Experimental results

As measured, Mg3B2(OH)6(PO4)2(H2O)6 (at 589 nm, lueneburgite, Lüneburg specimen, middle principal value) is found to have a refractive index of 1.5.

PbO (P4/nmm, at 589 nm, litharge, least principal value) was studied experimentally, and its refractive index equals 2.5.

As measured, Ba(UO2)2(PO4)2(H2O)10 (P4/nnc, at 589 nm, uranocircite II, middle principal value) is found to have a refractive index of 1.6.

As measured, Ba0.25Sr0.75Nb2O6 (at 633 nm, in the basal plane) is found to have a refractive index of 2.3.

As measured, Ca0.32Sr0.68SiO3 (at 589 nm, 75 wt% SrSiO3, greatest principal value) is found to have a refractive index of 1.6.

As measured, LiTaO3 (at 1060 nm, along c, 293 K) is found to have a refractive index of 2.1.

As measured, Ge (film, at 10000 nm, evaporated) is found to have a refractive index of 4.3.

As measured, LuF3 (film, at 400 nm) is found to have a refractive index of 1.5.

BeAl2O4 (at 589 nm, chrysoberyl, synthetic alexandrite, least principal value) was studied experimentally, and its refractive index equals 1.7.

SrF2 (at 2000 nm, cubic) was studied experimentally, and its refractive index equals 1.4.

CsNO3 (at 589 nm, hexagonal, in the basal plane, 299 K) was studied experimentally, and its refractive index equals 1.6.

Ca(UO2)3(CO3)(OH)6(H2O)3 (at 589 nm, urancalcarite, least principal value) was studied experimentally, and its refractive index equals 1.7.